According to lab measurements, (NH4)2SiF6 (at 589 nm, least principal value) has a refractive index of 1.391.
According to lab measurements, Fe2O3 (R-3c, at 589 nm, hematite) has a refractive index of 3.22.
According to lab measurements, BiVO4 (at 670 nm, mean refractive index) has a refractive index of 2.45.
In the laboratory, AgF (long-wavelength limit, n infinity) shows a refractive index of 1.73.
In the laboratory, CaCO3 (R-3c, at 670.8 nm, calcite, Li alpha line, in the basal plane) shows a refractive index of 1.6539.
According to lab measurements, AlN (at 589 nm, hexagonal, least principal value) has a refractive index of 2.11.
According to lab measurements, CaB6O10(H2O)5 (P21/c, at 589 nm, gowerite, least principal value) has a refractive index of 1.484.
In the laboratory, InSb (F-43m, at 7000 nm, zinc blende, close to the bandgap wavelength) shows a refractive index of 4.2.
According to lab measurements, Y3Al5O12 (Ia-3d, at 700 nm, Nd-doped) has a refractive index of 1.8258.
According to lab measurements, Mo (at 632.8 nm) has a refractive index of 3.7.
In the laboratory, CdS (at 500 nm, 298 K) shows a refractive index of 2.6.
In the laboratory, Tl2SeO4 (at 589 nm, orthorhombic, greatest principal value) shows a refractive index of 1.964.